KPb2Br5 exhibits a band gap of around 4.12 eV.

Caesium antimony bromide is a semiconductor whose band gap is 2.36 eV.